Laboratory data

Q: What temperature slope of the gap has been measured for Si (electrical measurements)?
A: -0.36 meV/K.

Task: give the experimental result for As2S3 (P21/c).
Answer: temperature slope of the gap -0.7 meV/K

Q: What temperature slope of the gap has been measured for CdSiAs2 (photoconductivity)?
A: -0.23 meV/K.

Task: give the experimental result for CdInTe2 (tetragonal (β), conductivity and Hall coefficient).
Answer: temperature slope of the gap -0.254 meV/K

Q: What temperature slope of the gap has been measured for EuS (powder, absorption edge, paramagnetic region well above Curie temperature, diffuse reflection)?
A: -0.17 meV/K.

Task: give the experimental result for GaP (indirect gap, mean slope, 100 to 300 K).
Answer: temperature slope of the gap -0.34 meV/K

Q: What temperature slope of the gap has been measured for In2S3 (β)?
A: -0.7 meV/K.

Task: give the experimental result for CdO (shift of absorption edge at 10^4 cm-1, optical absorption, 103 to 373 K).
Answer: temperature slope of the gap -0.6 meV/K

Q: What temperature slope of the gap has been measured for NaH3(SeO3)2 (α, above transition at -79 C, optical absorption edge)?
A: -0.71 meV/K.

Q: What temperature slope of the gap has been measured for Cu2O (Pn-3m)?
A: -0.2 meV/K.

Task: give the experimental result for CdS (from shift of free exciton ground-state peaks, photoconductivity spectra, 77 to 300 K).
Answer: temperature slope of the gap -0.3 meV/K

Q: What temperature slope of the gap has been measured for CdTe (F-43m, zincblende)?
A: -0.41 meV/K.

Task: give the experimental result for AlP (indirect gap, linear near room temperature).
Answer: temperature slope of the gap -0.36 meV/K

Task: give the experimental result for CdSe (wurtzite).
Answer: temperature slope of the gap -0.46 meV/K

Q: What temperature slope of the gap has been measured for EuTe (absorption threshold, optical absorption)?
A: -0.2 meV/K.

Task: give the experimental result for PbSe (300 K).
Answer: temperature slope of the gap 0.4 meV/K